For mercury dibromide, the band gap is approximately 3.6 eV.

Caesium antimony bromide (Cs3Sb2Br9) (Eg = 2.36 eV) is a semiconductor.